Experimental results

[measured] CuInSe2 (I-42d, chalcopyrite): temperature slope of the gap = -0.12 meV/K
[measured] CuGaSe2 (I-42d, A transition, transmission, 120 to 300 K): temperature slope of the gap = -0.21 meV/K
[measured] Ge (thermal gap, from conductivity): temperature slope of the gap = -0.4 meV/K
[measured] AlAs (F-43m, zincblende, indirect gap, 300 K): temperature slope of the gap = -0.4 meV/K
[measured] AlN (P63mc, wurtzite, 298 K): temperature slope of the gap = -0.56 meV/K
[measured] GaN (P63mc, wurtzite, 298 K): temperature slope of the gap = -0.42 meV/K
[measured] Ge: temperature slope of the gap = -0.44 meV/K
[measured] CdS (mean shift of half-maximum transmission point, optical absorption edge, 77 to 297 K): temperature slope of the gap = -0.55 meV/K